Ba0.917Ca0.083TiO3 (ceramic, 298 K) | measured | thermal conductivity 3.5 W/(m K)
Pb0.89Sb0.012Sn0.1Se0.5Te0.25S0.25 (lattice part, approximate, 900 K) | measured | thermal conductivity 0.3 W/(m K)
Mg (293 K) | measured | thermal conductivity 142 W/(m K)
UO2 (ceramic, 1273 K) | measured | thermal conductivity 3.4 W/(m K)
LiTaO3 (congruent, 48.5% Li/(Li+Ta), bulk) | measured | thermal conductivity 4.04 W/(m K)
NaCl (kitchen salt crystals, 293.15 K) | measured | thermal conductivity 6.978 W/(m K)
Bi2S3 (Pnma, polycrystal, total, doped with 0.5 wt% SnI4, 673 K) | measured | thermal conductivity 0.57 W/(m K)
Mo2N (Pm-3m, Fe4N type) | measured | thermal conductivity 17.9 W/(m K)